{"formula": "PbFCl (matlockite, specific gravity)", "source": "lab-measured", "density [g/cm³]": 7.12}
{"formula": "Na2SO4(H2O)10 (P21/c, mirabilite, specific gravity)", "source": "lab-measured", "density [g/cm³]": 1.48}